CuSbS₂ is characterized by a forbidden gap of about 1.5 eV. What is the forbidden gap of LaSb₂? It has none, as it is a metal.